{"formula": "CuInSe2", "source": "measured", "electron affinity [eV]": 4.15}